Values from experiment

formula & method & thermal conductivity [W/(m K)] \\
\hline
EuB6 (363 K) & experiment & 19 \\
As2S3 (amorphous, 283 K) & experiment & 0.163 \\